Values from experiment

| composition | activation energy of diffusion [kJ/mol], experimental |
|---|---|
| Ni0.908W0.092 (polycrystal, for W, 1373 to 1568 K) | 311.9 |
| Ag (volume diffusion, approximate value, for Ag) | 190 |
| SiO2 (amorphous, vitreous, molecular diffusion, for D = D0 T exp(-Q/RT), for N2) | 110 |
| GaAs (F-43m, sphalerite, representative literature value, for Ga) | 400 |
| Fe (Im-3m, α, bcc, ferromagnetic range, for Mn) | 233.6 |
| Tl (hcp, self-diffusion, for Tl, in the basal plane) | 94 |
| Ag0.17Au0.83 (110mAg tracer, for Ag, 923 to 1284 K) | 171.7 |
| Fe0.504Ti0.496 (for Fe, 1123 to 1373 K) | 235.7 |
| V (for V, 1815 to 2115 K) | 409.27 |
| Au (for Au) | 184 |
| Se (for Tl, 490 K) | 33.8 |
| Fe (γ, for Fe) | 270 |
| Cu (Fm-3m, fcc, for Cu) | 208 |
| Fe (Fm-3m, γ (fcc), for O) | 168.8 |
| Fe (α, for Fe) | 250 |
| MoO3 (for O, 683 to 773 K) | 84.99 |
| Mg1.84Fe0.16SiO4 (olivine, along [100] and [010], in CO/CO2, prefactor depends on oxygen pressure, for O, 1471 to 1674 K) | 266 |
| TiC (for Ti) | 737 |
| Ti0.17U0.83 (intrinsic diffusion, 16.5-18 at.% Ti, for U) | 161.2 |
| Th (polycrystal, β, for Co, 1613 to 1898 K) | 65.3 |
| Ag0.7Zn0.3 (polycrystal, for Zn, 773 to 973 K) | 147.4 |
| Ni (for Ag) | 279 |
| In0.44Pd0.56 (polycrystal, for In, 1039 to 1473 K) | 215 |
| Au (for Te, 909 to 1145 K) | 141.1 |